{"formula": "Bi4Ti2.93(Zn0.3333Nb0.6667)0.07O12 (ceramic, at 1 MHz, 298 K)", "source": "experimental", "static permittivity": 150}